Laboratory data

[measured] Ni (initial density of shock-wave samples): density = 8.896 g/cm³
[measured] Co2TiO4 (Fd-3m, spinel): density = 5.07 g/cm³
[measured] CuS (P63/mmc, covellite): density = 4.7 g/cm³
[measured] CuS (P63/mmc, covellite, natural, 0.14% Fe, 0.11% insoluble): density = 4.76 g/cm³
[measured] Ag3AsS3 (proustite): density = 5.49 g/cm³
[measured] ZrSiO4 (zircon, nonmetamict, 298 K): density = 4.675 g/cm³
[measured] W (film, ion beam sputtered, contains 1.6-4.6 at.% Ar): density = 19.3 g/cm³
[measured] KInGeSe4 (monoclinic, calculated from X-ray cell): density = 4.239 g/cm³
[measured] MgC2 (tetragonal): density = 2.1 g/cm³
[measured] Bi2S3 (Pnma, bismuthinite, X-ray density): density = 6.88 g/cm³
[measured] SiO2 (P6222, β-quartz, 863 K): density = 2.5334 g/cm³
[measured] NH4HCO3 (298 K): density = 1.586 g/cm³
[measured] Na2Y2TeB2O10 (P21/c, calculated from X-ray cell): density = 4.339 g/cm³
[measured] Cu1.47Mo3S4 (R-3, CoMo3S4 type, 298 K): density = 6.01 g/cm³
[measured] Hg3S2F2 (I213, powder, X-ray density): density = 8.68 g/cm³
[measured] Ca(UO2)6O4(OH)6(H2O)8 (Pna21, becquerelite, calculated from X-ray cell): density = 5.119 g/cm³
[measured] Bi5Fe3O9(TeO3)(TeO4)2(H2O)9 (yecoraite): density = 5.59 g/cm³
[measured] CaSiO3 (P21, parawollastonite, X-ray density from cell): density = 2.93 g/cm³
[measured] Ga2GeO5: density = 4.98 g/cm³
[measured] MgO (polycrystal, hot-pressed): density = 3.6 g/cm³
[measured] SnS2: density = 4.3 g/cm³
[measured] Co (hcp): density = 8.85 g/cm³
[measured] YPO4 (I41/amd, xenotime): density = 4.277 g/cm³
[measured] CaCO3 (Pnma, aragonite): density = 2.929 g/cm³